Measured properties

## Mg2Si (Fm-3m, CaF2 type, single value for the two degenerate upper valence bands)
Measured results
hole mass: 0.9 m_e

## InP
Measured results
hole mass: 0.45 m_e

## CuCl
Measured results
hole mass: 1.8 m_e

## GaSb (along [100], light holes)
Measured results
hole mass: 0.046 m_e

## C (Fd-3m, diamond, effective mass from Hall data, natural p-type)
Measured results
hole mass: 0.75 m_e

## Bi2Se3 (R-3m, density-of-states, from transport)
Measured results
hole mass: 0.25 m_e

## Ge (split-off band, curvature mass, 298 K)
Measured results
hole mass: 0.08 m_e

## SnS (orthorhombic, along b)
Measured results
hole mass: 0.2 m_e

## CdSe (P63mc, wurtzite, in the basal plane)
Measured results
hole mass: 0.45 m_e

## Ge (density-of-states, heavy holes)
Measured results
hole mass: 0.347 m_e

## Sn (Fd-3m, gray tin (α), Γ8v band)
Measured results
hole mass: 0.195 m_e

## Ge (field along [110], heavy holes, 4 K)
Measured results
hole mass: 0.352 m_e